Researchers measured Co0.07Fe2.93O4 (annealed, vacancy concentration 8e18 cm-3) and found that its unit cell is a = 8.39 Å. When CeO2 (Fm-3m, ceramic, fluorite) is measured, the unit cell is a = 5.42 Å. Researchers measured Cd0.91Ni0.02Mg0.07S (P63mc, film, wurtzite, nominal composition) and found that its unit cell is a = 4.11 Å, c = 6.68 Å. Researchers measured LaOF (cubic) and found that its unit cell is a = 5.76 Å.